Values from experiment

Researchers measured ZnO (P63mc, zincite, 298 K) and found that its elastic constant C33 is 210.9 GPa. When Al2O3 (R-3c, sapphire, synthetic, 293 K) is measured, the elastic constant C33 is 498.1 GPa. When BaSO4 (baryte) is measured, the elastic constant C33 is 107 GPa. Researchers measured La3Ga5SiO14 (P321, langasite, 293 K) and found that its elastic constant C33 is 258.9 GPa. Researchers measured K2.89Li1.55Nb5.11O15 (tetragonal, constant electric field) and found that its elastic constant C33 is 109 GPa. Researchers measured Cd (P63/mmc, hcp, 300 K) and found that its elastic constant C33 is 51.22 GPa. When Pb0.988(Ti0.48Zr0.52)0.976Nb0.024O3 (ceramic, poled ceramic, constant field) is measured, the elastic constant C33 is 111 GPa. When CsH2AsO4 is measured, the elastic constant C33 is 39.9 GPa. Researchers measured SiO2 (α-quartz, adiabatic, constant field, 298 K) and found that its elastic constant C33 is 105.75 GPa. When Be (P63/mmc, hcp, 298 K) is measured, the elastic constant C33 is 356.1 GPa. Researchers measured ZnO (300 K) and found that its elastic constant C33 is 209.5 GPa. When Zn (hexagonal, 670 K) is measured, the elastic constant C33 is 56.61 GPa.